Values from experiment

PbTe (band edge, L valley, T <= 8 K, transverse) by measurement -> electron mass 0.02 m_e
GaAs (F-43m, zincblende, Gamma valley) by measurement -> electron mass 0.063 m_e